Experimental results

| compound | magnetic order, lab-measured |
|---|---|
| MnCo0.98Ge1.02 (Pnma, polycrystal, TiNiSi type) | ferromagnetic |
| Er (helical antiferromagnetic at higher temperature) | ferromagnetic |
| TbCuSi (P6/mmm, AlB2 type) | ferromagnetic |
| BiMnO3 (perovskite) | ferromagnetic |
| GdTiO3 (collinear) | ferrimagnetic |
| YbNiSn (Pnma, TiNiSi type) | ferromagnetic |
| NpAl2 (Fd-3m, cubic Laves phase (MgCu2 type)) | ferromagnetic |
| Ca3Mn2O7 | antiferromagnetic |
| NaSmMnWO6 (P21) | antiferromagnetic |
| Y28Co72 (amorphous, 4.2 K) | ferromagnetic |
| YMn6Sn6 | antiferromagnetic |
| UPd2Ga (Pnma, YPd2Si type) | antiferromagnetic |
| Na5Fe3F14 | ferrimagnetic |
| Lu2Fe17 (P63/mmc, hexagonal, below 150 K; helimagnetic from 150 to 275 K) | ferromagnetic |
| Dy (hexagonal, helical between 85 and 179 K) | ferromagnetic |
| NdOFeAs | antiferromagnetic |